Experimental results

## BaCO3 (orthorhombic, 298 K)
Measured results
standard entropy: 108 J/(mol K)